According to lab measurements, BaTi0.96Co0.04O3 (Pm-3m, ceramic, cubic, 3d, higher-energy peak of doublet, for Ba) has a core-level binding energy of 795.64 eV. In the laboratory, BaO (film, 3d5/2, for Ba) shows a core-level binding energy of 779.1 eV.